Reported measurements

[measured] SrCl2(H2O)6 (at 589 nm): refractive index = 1.5364
[measured] SiO2 (at 200.06 nm, quartz, in the basal plane, 291 K): refractive index = 1.6493
[measured] LiSc(SO4)2 (at 589 nm, least principal value): refractive index = 1.54
[measured] NaI (at 410 nm, Tl-doped scintillator): refractive index = 1.85
[measured] CdS (P63mc, at 550 nm, hexagonal (greenockite), in the basal plane): refractive index = 2.565
[measured] Y3Al5O12 (cubic): refractive index = 1.82
[measured] MgAl2O4 (Fd-3m, spinel, natural gem): refractive index = 1.72
[measured] Ag3SbS3 (at 671 nm, pyrargyrite, in the basal plane): refractive index = 3.08
[measured] CaMgSiO4 (at 535 nm, monticellite, middle principal value): refractive index = 1.6653
[measured] Ca3SiO5 (at 589 nm, in the basal plane): refractive index = 1.723
[measured] K2SiF6 (Fm-3m, at 589 nm, hieratite): refractive index = 1.34
[measured] Na4Mn14O27(H2O)9 (at 589 nm, birnessite): refractive index = 1.73
[measured] KCr(SO4)2(H2O)12 (at 656.3 nm, alum): refractive index = 1.4787
[measured] MgCrO4(H2O)7 (at 656 nm, greatest principal value): refractive index = 1.5633
[measured] Na2Al2Si3O10(H2O)2 (at 535 nm, natrolite, least principal value): refractive index = 1.4803
[measured] ZnFe2(SO4)4(H2O)14 (P-1, at 589 nm, lishizhenite, least principal value): refractive index = 1.522
[measured] Al2O3 (R-3c, at 589 nm, corundum, sapphire gem, in the basal plane): refractive index = 1.773
[measured] Ag3AsS3 (at 633 nm, proustite, in the basal plane): refractive index = 3.02
[measured] NH4Ce(SO4)2(H2O) (least principal value): refractive index = 1.603
[measured] Y3Al5O12 (at 1600 nm, Nd-doped, 293 K): refractive index = 1.8093
[measured] FeSiO3 (at 589 nm, middle principal value): refractive index = 1.7691
[measured] CaSiO3 (at 589 nm, wollastonite, least principal value): refractive index = 1.621
[measured] Al2O3 (at 589 nm, cubic): refractive index = 1.696
[measured] (NH4)2Mg(CrO4)2(H2O)6 (at 671 nm, monoclinic, least principal value): refractive index = 1.6248
[measured] Y3Al5O12 (ceramic, at 590 nm, 1.1% Nd-doped, transparent ceramic): refractive index = 1.808
[measured] Be3Al2Si6O18 (at 589 nm, beryl, in the basal plane): refractive index = 1.598
[measured] Dy3Al5O12 (Ia-3d, at 589 nm, garnet): refractive index = 1.867
[measured] Ca(VO)2(PO4)2(H2O)5 (at 589 nm, sincosite, approximate, in the basal plane): refractive index = 1.68
[measured] NiSeO4(H2O)6 (at 589 nm, tetragonal, single value): refractive index = 1.5393
[measured] Si (Fd-3m, at 1200 nm, diamond): refractive index = 3.5
[measured] SiC (at 589 nm, α, hexagonal, along c): refractive index = 2.69
[measured] Ni2SiO4 (at 589 nm, middle principal value): refractive index = 1.987